Reported measurements

PdO by measurement -> band gap 1.0 eV
Nb2O5 (film, approximate value) by measurement -> band gap 3.3 eV
LiI (Eu-doped, 6Li-enriched scintillator) by measurement -> band gap 6.1 eV
CdSe (hexagonal, direct, 300 K) by measurement -> band gap 1.8 eV
CdSe (direct, 0 K) by measurement -> band gap 1.8 eV
Cu2O (approximate) by measurement -> band gap 2.1 eV
K2CdSn2S6 (α) by measurement -> band gap 2.1 eV
CuBr (γ, direct, 298 K) by measurement -> band gap 2.9 eV
PbBi4Se7 by measurement -> band gap 0.1 eV
YbB6 (approximate, between B 2p valence and Yb 5d conduction states) by measurement -> band gap 0.3 eV
AlAs (F-43m, zincblende, indirect, optical transmission, 0 K) by measurement -> band gap 2.2 eV
GaN (hexagonal, direct) by measurement -> band gap 3.5 eV
ZnS (direct, 0 K) by measurement -> band gap 3.9 eV
GeBi2Te4 (trigonal) by measurement -> band gap 0.2 eV
GaAs (F-43m, zincblende, value listed with bound-exciton luminescence data) by measurement -> band gap 1.5 eV
WO3 (approximate value) by measurement -> band gap 2.6 eV